GaP (donor, Ga site, thermal ionization, extrapolated to infinite dilution, for Si) was studied experimentally, and its defect level below the conduction band equals 83.4 meV.

ZnO (donor, for Ga) was studied experimentally, and its defect level below the conduction band equals 54.6 meV.

As measured, ZnO (P63mc, wurtzite, donor, O site, liquid-helium temperature, for H) is found to have a defect level below the conduction band of 47 meV.

ZnO (donor, for O vacancy) was studied experimentally, and its defect level below the conduction band equals 300 meV.

CdTe (film, donor, activated lattice site, for In, 1.6 K) was studied experimentally, and its defect level below the conduction band equals 14.8 meV.

Si (double donor, second donor level (+/++), optical ionization, for Se) was studied experimentally, and its defect level below the conduction band equals 593.2 meV.

As measured, Al0.7Ga0.3As (donor, apparent ionisation energy, LPE, for Sn) is found to have a defect level below the conduction band of 101 meV.

As measured, GaAs (for Ge) is found to have a defect level below the conduction band of 6.08 meV.